Values from experiment

Experiments find that Y3Al5O12 (Ia-3d, garnet) has a shear modulus of 114 GPa. Experiment gives Fe (α, single-crystal modulus for specimen axis along the given direction, along [111]) a shear modulus of 59.82 GPa. Experiment gives LiBaF3 (Hill average of single-crystal constants, 293 K) a shear modulus of 45.78 GPa. Experiments find that W (bcc) has a shear modulus of 163 GPa. Experiments find that Nb4AlC3 (ceramic, highly textured sample, in the basal plane) has a shear modulus of 149 GPa. Experiment gives C60 (Fm-3m, polycrystal, fcc, 293 K) a shear modulus of 4.14 GPa. Experiment gives Au (approximate, sample dependent) a shear modulus of 28 GPa. Experiment gives Te a shear modulus of 14 GPa. Experiments find that GeO2 (P42/mnm, rutile structure, isotropic average, 298 K) has a shear modulus of 150.8 GPa. Experiment gives ZnO (P63mc, zincite, 298 K) a shear modulus of 46.8 GPa. Experiment gives FeO (polycrystal, wüstite, polycrystalline average, 298 K) a shear modulus of 47 GPa. Experiment gives Si a shear modulus of 64.1 GPa.